{"formula": "Ba0.6K0.4BiO3 (cubic)", "source": "experimental", "density [g/cm³]": 7.33}
{"formula": "Sc (hcp, 300 K)", "source": "experimental", "density [g/cm³]": 2.989}